SiC (P63mc, (000-1) face, 4H, n-type, with Ti) | lab-measured | Schottky barrier for electrons 1.16 eV
Al0.09Ga0.91N (film, as-deposited contact, in the dark, ideality factor 1.20, with Ni) | lab-measured | Schottky barrier for electrons 0.53 eV
InP ((100) face, no special surface treatment before metal deposition, with Ag) | lab-measured | Schottky barrier for electrons 0.4 eV
GaAs (contact annealed at 950 C for 10 min, with W) | lab-measured | Schottky barrier for electrons 0.74 eV
SiC (P63mc, 4H, C-face, hydrogen-terminated before metallization, with Ni) | lab-measured | Schottky barrier for electrons 1.87 eV
Ge (with Au) | lab-measured | Schottky barrier for electrons 0.47 eV
InP (vacuum cleaved, with Ag, 300 K) | lab-measured | Schottky barrier for electrons 0.57 eV
Si (n-type, with HfSi) | lab-measured | Schottky barrier for electrons 0.53 eV
GaAs (n-type, highest reported value, with Bi, 300 K) | lab-measured | Schottky barrier for electrons 0.9 eV
SiC (6H, n-type, Si face, with Al, 300 K) | lab-measured | Schottky barrier for electrons 0.25 eV
GaN (film, 2.2e+16 carriers per cm³, homoepitaxial, ideality factor 1.01, with Ni) | lab-measured | Schottky barrier for electrons 1.01 eV
Si ((111) face, n-type, epitaxial type B orientation, ideality 1.05, with NiSi2, 296 K) | lab-measured | Schottky barrier for electrons 0.8 eV
SiC (n-type, 6H and 15R polytypes, cleaved and etched surfaces, with Ag) | lab-measured | Schottky barrier for electrons 1.45 eV
GaAs ((110) face, n-type, AC surface, with Al, 300 K) | lab-measured | Schottky barrier for electrons 0.8 eV
InP ((110) face, n-type, chemically etched surface, with Fe, 300 K) | lab-measured | Schottky barrier for electrons 0.55 eV
Ga2O3 (film, β, sputtered film annealed at 900 C, at 1 MHz, with Ni, 298 K) | lab-measured | Schottky barrier for electrons 1.11 eV